Measured properties

Task: give the experimental result for La10(SiO4)6O3 (apatite, for O).
Answer: activation energy of ionic conduction 0.69 eV

Task: give the experimental result for NaCl (from fit of sigma, not sigma T, 723 to 1073 K).
Answer: activation energy of ionic conduction 1.9 eV

Q: What activation energy of ionic conduction has been measured for Cu1.75Se (mixed conductor, for Cu)?
A: 0.05 eV.

Task: give the experimental result for Na2CuP1.5As0.5O7 (C2/c, ceramic, β-Na2CuP2O7 type, for Na, 533 to 653 K).
Answer: activation energy of ionic conduction 0.6 eV